Reported measurements

According to lab measurements, In2Te3 (polycrystal, α, elastic) has a Debye temperature of 159 K.

According to lab measurements, Be has a Debye temperature of 1260 K.

In the laboratory, K (low-temperature value, T < theta/100, calorimetric) shows a Debye temperature of 89 K.

In the laboratory, C (Fd-3m, diamond, low-temperature limit, from T^3 law, calorimetric) shows a Debye temperature of 2230 K.

In the laboratory, Na (from specific heat at very low temperatures, calorimetric) shows a Debye temperature of 158 K.

In the laboratory, Dy (α', value at 0 K, elastic) shows a Debye temperature of 183 K.

In the laboratory, Si (Fd-3m, diamond) shows a Debye temperature of 550 K.

According to lab measurements, Ba8Ni3.1Si42.9 (Pm-3n, clathrate type-I, calorimetric) has a Debye temperature of 424 K.

In the laboratory, Ag (low-temperature limit where available, calorimetric) shows a Debye temperature of 226 K.

According to lab measurements, Kr (solid, low-temperature value) has a Debye temperature of 73 K.

In the laboratory, Ni (calorimetric) shows a Debye temperature of 440 K.

In the laboratory, Pt (calorimetric) shows a Debye temperature of 237 K.

In the laboratory, Ba8Ga16Sn30 (type-I clathrate, calorimetric) shows a Debye temperature of 230 K.

In the laboratory, Cr (mostly from very low temperature heat capacity, calorimetric) shows a Debye temperature of 630 K.

According to lab measurements, NF3 (solid, calorimetric) has a Debye temperature of 120.8 K.

In the laboratory, Ru (hcp, calorimetric, 298 K) shows a Debye temperature of 415 K.